Values from experiment

In the laboratory, CoSO4(H2O)1 (298 K) shows a density of 3.075 g/cm³.
According to lab measurements, Fe80B20 (amorphous, 298 K) has a density of 7.4 g/cm³.